Measured properties

As measured, Fe (Im-3m, bcc) is found to have a shear modulus of 81.5 GPa. Pt (polycrystal, 293 K) was studied experimentally, and its shear modulus equals 60.6 GPa. CsBr (Pm-3m, CsCl structure, Hill average of single-crystal constants, 300 K) was studied experimentally, and its shear modulus equals 8.8 GPa. Sn (I41/amd, polycrystal, β (white)) was studied experimentally, and its shear modulus equals 21 GPa. As measured, CaO (Fm-3m, polycrystal, lime, 98% dense, 298 K) is found to have a shear modulus of 76.1 GPa. As measured, LiF (Fm-3m, rock salt, adiabatic, Hill average from single-crystal constants, 297 K) is found to have a shear modulus of 48.46 GPa. As measured, Ti3GeC2 (312 MAX phase) is found to have a shear modulus of 142 GPa. As measured, Pt0.678Rh0.322 (20 wt% Rh, 298 K) is found to have a shear modulus of 91.6 GPa. Ge (Fd-3m, diamond, single-crystal shear constant C') was studied experimentally, and its shear modulus equals 41 GPa. Mg2SiO4 (Pnma, olivine, Hill average from single-crystal elastic constants, 298 K) was studied experimentally, and its shear modulus equals 81.64 GPa. KCl was studied experimentally, and its shear modulus equals 9.3 GPa. As measured, Mg2GeO4 (spinel, 298 K) is found to have a shear modulus of 110 GPa. As measured, Ce (298 K) is found to have a shear modulus of 11.99 GPa. As measured, Cu (fcc, minimum over crystal directions) is found to have a shear modulus of 30.6 GPa. As measured, SiC is found to have a shear modulus of 189 GPa. As measured, Pr (P63/mmc, hexagonal (A3)) is found to have a shear modulus of 12.94 GPa. As measured, BaTiO3 is found to have a shear modulus of 53 GPa. As measured, MnO (manganosite, 298 K) is found to have a shear modulus of 68.1 GPa. SrO (Hill average of single-crystal elastic constants, 300 K) was studied experimentally, and its shear modulus equals 58.7 GPa. As measured, MgO (Fm-3m, rock salt, Hill average of single-crystal constants, 293 K) is found to have a shear modulus of 130.53 GPa. As measured, Al (quasi-isotropic, 298 K) is found to have a shear modulus of 26.11 GPa. As measured, Lu (hcp) is found to have a shear modulus of 27.1 GPa. Fe (along [100]) was studied experimentally, and its shear modulus equals 115.72 GPa. Rh (fcc, 293 K) was studied experimentally, and its shear modulus equals 150 GPa. Pb (polycrystal, fcc) was studied experimentally, and its shear modulus equals 8.6 GPa. As measured, Hf (P63/mmc, hcp) is found to have a shear modulus of 52.96 GPa. As measured, CaTiO3 (perovskite, isotropic aggregate value) is found to have a shear modulus of 104 GPa. As measured, KCl (300 K) is found to have a shear modulus of 9.47 GPa. As measured, Pd (polycrystal, pure, cast, 291 K) is found to have a shear modulus of 51.1 GPa. Ca48Mg27Cu25 (amorphous) was studied experimentally, and its shear modulus equals 12.2 GPa. As measured, MgF2 (P42/mnm, rutile, Hill average from single-crystal constants, 298 K) is found to have a shear modulus of 54.31 GPa. Cu (approximate rounded engineering value) was studied experimentally, and its shear modulus equals 45 GPa.